Laboratory data

Measurements on SiO2 (amorphous, at 2.45 GHz, 298 K) yield a static permittivity of 3.8.

Measurements on Si3N4 (amorphous, film, gate dielectric, 25-75 nm thick) yield a static permittivity of 7.